composition, source, formation enthalpy [kcal/mol]
"HgI2 (red, 298 K)", lab-measured, -25
"Bi2Se3 (reduced to 298 K from high-temperature data, 298 K)", lab-measured, -37
Na2CO3(H2O)7 (orthorhombic), lab-measured, -765
(NH4)2SO4 (298 K), lab-measured, -282